TiB (ceramic, nanostructured, 1 kgf load, contains some Fe and Mo) was studied experimentally, and its Vickers hardness equals 1757 kgf/mm².
As measured, VB2 (P6/mmm, AlB2 type) is found to have a Vickers hardness of 2800 kgf/mm².
Mn29Zn17.5Fe107O207 was studied experimentally, and its Vickers hardness equals 650 kgf/mm².
As measured, TiO2 (ceramic, rutile, HV 0.5, fully dense) is found to have a Vickers hardness of 880 kgf/mm².
TiN (293 K) was studied experimentally, and its Vickers hardness equals 1950 kgf/mm².
As measured, CaB6 is found to have a Vickers hardness of 2600 kgf/mm².
Mo2B (I4/mcm, CuAl2 type, 100 g load) was studied experimentally, and its Vickers hardness equals 1660 kgf/mm².
As measured, Co (99.9% Co, as cast, 293 K) is found to have a Vickers hardness of 225 kgf/mm².
AuIn2 was studied experimentally, and its Vickers hardness equals 49 kgf/mm².
Ni0.75W0.25 (amorphous, film, as electrodeposited) was studied experimentally, and its Vickers hardness equals 770 kgf/mm².
Al2O3 (ceramic) was studied experimentally, and its Vickers hardness equals 1470 kgf/mm².
Hf (P63/mmc, hcp, approximate value) was studied experimentally, and its Vickers hardness equals 200 kgf/mm².